Experimental results

LaMo6S8 (Chevrel) | lab-measured | superconducting temperature 7 K
Ta0.35Nb0.35Hf0.1Zr0.1Ti0.1 (polycrystal, bcc, bulk) | lab-measured | superconducting temperature 7.8 K
YBa2Cu3O7 (oxygen-deficient, O content 7-delta) | lab-measured | superconducting temperature 92 K
Nb0.6Zr0.4 (film, sputtered film, 50% of transition) | lab-measured | superconducting temperature 10.7 K
Ag0.438Hg0.562 (D82) | lab-measured | superconducting temperature 0.64 K
AlSr2Ca3Cu4O11 (tetragonal, oxygen content 11+delta) | lab-measured | superconducting temperature 110 K
ZrN (powder, onset, made by rapid metathesis) | lab-measured | superconducting temperature 8.5 K
Hg0.8Tl0.2Ba2Ca2Cu3O8.23 (ceramic) | lab-measured | superconducting temperature 138 K
Tl2Ba2CaCu2O8 (I4/mmm, Tl-2212, oxygen content 8+delta) | lab-measured | superconducting temperature 110 K
ZrRe2 (P63/mmc, C14) | lab-measured | superconducting temperature 6.4 K
NbN (Fm-3m, film, B1, highest-Tc specimen, transition 17.25-15.75 K) | lab-measured | superconducting temperature 16.6 K
K3C60 (fcc) | lab-measured | superconducting temperature 19.3 K
Nb (approximate value) | lab-measured | superconducting temperature 9.2 K
ErBa2Cu3O6.5 (transition width 18 K, oxygen content approximate) | lab-measured | superconducting temperature 72 K
V3Sn (Pm-3n, A15, highest reported, composition may deviate from 3:1) | lab-measured | superconducting temperature 7 K
LaRu4Sb12 (Im-3, filled skutterudite) | lab-measured | superconducting temperature 3.58 K
Nb (five-fold electron-beam remelted) | lab-measured | superconducting temperature 9.46 K
SrRh2 (Laves) | lab-measured | superconducting temperature 6.2 K
NbC0.88 (Fm-3m, B1, disordered) | lab-measured | superconducting temperature 4.4 K
TlBa2Ca2Cu3O9 (Tl-1223, highest reported, optimized doping, nominal oxygen content) | lab-measured | superconducting temperature 133 K
ZrIr2 (Fd-3m, C-15) | lab-measured | superconducting temperature 4.1 K
PrTi2Al20 (Fd-3m, in ferroquadrupole ordered phase) | lab-measured | superconducting temperature 0.2 K
Ti3Bi | lab-measured | superconducting temperature 5.8 K
La1.85Sr0.15CuO4 | lab-measured | superconducting temperature 37.8 K
KHgC8 | lab-measured | superconducting temperature 1.88 K
YBaSrCu3O7 (Pmmm, approximate maximum value) | lab-measured | superconducting temperature 84 K
Ru (hexagonal) | lab-measured | superconducting temperature 0.49 K
La1.8Sr0.2CuO4 (tetragonal, excess oxygen, hole concentration 0.23, prepared in 1 bar O2) | lab-measured | superconducting temperature 37 K
NbN | lab-measured | superconducting temperature 15.2 K
Tl2Sr2CaCu2O8 (approximate, ideal formula) | lab-measured | superconducting temperature 44 K
PbMo6S8 (Chevrel phase) | lab-measured | superconducting temperature 14.7 K
YBa2Cu3O7 | lab-measured | superconducting temperature 88 K